Reported measurements

As measured, Tb (α, 298 K) is found to have a standard entropy of 17.52 cal/(mol K). As measured, CaO (Fm-3m, NaCl type, 298 K) is found to have a standard entropy of 9.5 cal/(mol K). ZnSeO3(H2O)1 (298 K) was studied experimentally, and its standard entropy equals 39 cal/(mol K). SiO2 (tridymite IV, 298 K) was studied experimentally, and its standard entropy equals 10.36 cal/(mol K).